Values from experiment

formula & method & thermal conductivity [W/(m K)] \\
\hline
Mg2SiO4 (ceramic, forsterite, 4-12% porosity, 1273 K) & experiment & 2.1 \\